Measured properties

YCuOSe (diffuse reflection) was studied experimentally, and its optical gap equals 2.58 eV.

As measured, BaTiO3 (amorphous, film, direct allowed, annealed at 373 K, 150 nm thick, predominantly amorphous, transmittance Tauc plot) is found to have an optical gap of 3.89 eV.